Measured properties

As measured, Pb9Mg9Si9O24(OH)24 (P6322, molybdophyllite, 14 Å form, calculated from X-ray cell) is found to have a density of 4.98 g/cm³.
Ga2O3 (C2/m, β) was studied experimentally, and its density equals 5.863 g/cm³.
As measured, TaC (ceramic, 298 K) is found to have a density of 14.5 g/cm³.
ZnCO3 (hexagonal, 293 K) was studied experimentally, and its density equals 4.4 g/cm³.
As measured, Pu (I4/mmm, delta-prime, extrapolated from higher temperatures, 723 K) is found to have a density of 16.07 g/cm³.
As measured, Mo (fiber) is found to have a density of 10.2 g/cm³.
CaF2(HF)2 was studied experimentally, and its density equals 2.613 g/cm³.
As measured, PbSO4 (Pnma, anglesite, specific gravity of mineral) is found to have a density of 6.3 g/cm³.
K6Pr2(SO4)6(H2O) (289 K) was studied experimentally, and its density equals 3.275 g/cm³.
As measured, Pr4O4Se3 (directly measured density) is found to have a density of 6.42 g/cm³.
SnO2 (tetragonal) was studied experimentally, and its density equals 7 g/cm³.
Ca2SnAl2Si6O18(OH)2(H2O)2 (P21/c, eakerite) was studied experimentally, and its density equals 2.93 g/cm³.
Li4Cu8Ge3S12(H2O) (cubic, 263 K) was studied experimentally, and its density equals 2.786 g/cm³.
As measured, GaSeI is found to have a density of 4.23 g/cm³.
HfN was studied experimentally, and its density equals 13.94 g/cm³.
Nd (given as specific gravity) was studied experimentally, and its density equals 6.9 g/cm³.
RbI (Fm-3m, NaCl type) was studied experimentally, and its density equals 3.55 g/cm³.
Na2PtI6(H2O)6 (monoclinic) was studied experimentally, and its density equals 3.707 g/cm³.
Ga(OH)3 (söhngeite, calculated from X-ray cell) was studied experimentally, and its density equals 3.847 g/cm³.
SiO2 (tridymite (orthorhombic, 100-400 °C), phase stable only above about 100 °C) was studied experimentally, and its density equals 2.24 g/cm³.
Nb (polycrystal, recrystallized) was studied experimentally, and its density equals 8.57 g/cm³.
As measured, CoCO3 (R-3c, calcite type) is found to have a density of 4.13 g/cm³.
As measured, Np (γ, 873 K) is found to have a density of 18.04 g/cm³.
Mo2C (P63/mmc, hexagonal close-packed L'3, experimental, 293 K) was studied experimentally, and its density equals 9.18 g/cm³.
As measured, Fe2(AsO4)(SO4)(OH)(H2O)5 (sarmientite) is found to have a density of 2.58 g/cm³.
La4(GeS2O2)3 (trigonal, calculated from X-ray cell) was studied experimentally, and its density equals 5.126 g/cm³.
KMo5O15(OH)(H2O)2 (P63/m, X-ray density) was studied experimentally, and its density equals 3.75 g/cm³.
CaSi2O4(OH)2(H2O) (okenite, X-ray density) was studied experimentally, and its density equals 2.33 g/cm³.
MoBe12 (theoretical density) was studied experimentally, and its density equals 3.03 g/cm³.
Cu5Sb (horsfordite) was studied experimentally, and its density equals 8.81 g/cm³.
As measured, TmAl is found to have a density of 7.215 g/cm³.
As measured, IrSi3 (hexagonal) is found to have a density of 8.64 g/cm³.